Measured properties

Experiment gives LaTiO3 (orthorhombic perovskite (GdFeO3 type), 10 K) a unit cell of a = 5.63 Å, b = 5.58 Å, c = 7.9 Å.
Experiments find that Er2O2SO4 (powder) has a unit cell of a = 13.24 Å, b = 4.13 Å, c = 7.99 Å.